| composition | electron–phonon coupling constant, lab-measured |
|---|---|
| Nb3Sn (A-15, McMillan) | 1.44 |